Measured properties

Researchers measured In0.67Tl0.33 and found that its superconducting temperature is 3.26 K.
Researchers measured Mo0.118Re0.118Ru0.470Rh0.118Ti0.176 (hcp) and found that its superconducting temperature is 2.5 K.
When BaFe1.25Ru0.75As2 is measured, the superconducting temperature is 20.8 K.
When SrPd2Sb2 (P4/nmm, polycrystal, CaBe2Ge2 type, high-Tc superconducting phase of the CaBe2Ge2-type polymorph) is measured, the superconducting temperature is 1.9 K.